Values from experiment

By experiment, one obtains for Br2Sb3F16 (terminal F, for Sb-F) a bond length of 1.8 Å.

Measurements on NiSe (NiAs type, for Ni-Se) yield a bond length of 2.5 Å.